Measured properties

Ca5H2(AsO4)4(H2O)5 (vladimirite) by measurement -> monoclinic angle β 97 °